Values from experiment

According to lab measurements, H2O (ice) has a heat of fusion of 6.034 kJ/mol.